Values from experiment

KAlSiO4 (at 589 nm, kaliophilite, pure end member, in the basal plane) was studied experimentally, and its refractive index equals 1.532.

CuCN (at 589 nm, least principal value) was studied experimentally, and its refractive index equals 1.73.

AlPO4 (at 589 nm, berlinite, single tabulated index) was studied experimentally, and its refractive index equals 1.529.

ZnS (at 630 nm, β) was studied experimentally, and its refractive index equals 2.352.

Ca(UO2)2(PO4)2(H2O)12 (at 589 nm, greatest principal value) was studied experimentally, and its refractive index equals 1.578.

As measured, NaCl (film, approximate) is found to have a refractive index of 1.5.

Na3Mg(PO4)(CO3) (P21/m, at 589 nm, bradleyite, greatest principal value) was studied experimentally, and its refractive index equals 1.56.

PbFe3(AsO4)(SO4)(OH)6 (R-3m, at 589 nm, beudantite, along c) was studied experimentally, and its refractive index equals 1.943.

PbClF (at 589 nm, matlockite, least principal value) was studied experimentally, and its refractive index equals 2.006.

As measured, GaAs (F-43m, at 871 nm, zincblende) is found to have a refractive index of 3.655.

As measured, PbCO3 (cerussite, yellow light, least principal value) is found to have a refractive index of 1.798.

As measured, BaAl2Si2O8 (C2/c, at 589 nm, celsian, synthetic end member, least principal value) is found to have a refractive index of 1.587.

As measured, KI (extrapolated to infinite wavelength) is found to have a refractive index of 1.628.

BaClF (at 589 nm, along c, 298 K) was studied experimentally, and its refractive index equals 1.633.

As measured, KCl (at 1064 nm) is found to have a refractive index of 1.49.

KCl (average index) was studied experimentally, and its refractive index equals 1.49.

As measured, HCa2Fe2Si5O15 (at 589 nm, greatest principal value) is found to have a refractive index of 1.746.

As measured, C (Fd-3m, film, diamond, CVD diamond) is found to have a refractive index of 2.41.

As measured, FePO4(H2O)2 is found to have a refractive index of 1.73.

As measured, BaF2 (at 157.6 nm, 293 K) is found to have a refractive index of 1.657.

CaP2O6 (at 589 nm, middle principal value) was studied experimentally, and its refractive index equals 1.587.

(NH4)4P2O7 (C2/c, at 589 nm, middle principal value) was studied experimentally, and its refractive index equals 1.52.

As measured, KAlSi3O8 (at 589 nm, feldspar, greatest principal value) is found to have a refractive index of 1.526.

As measured, BeSeO4(H2O)4 (at 589 nm, orthorhombic, least principal value) is found to have a refractive index of 1.4667.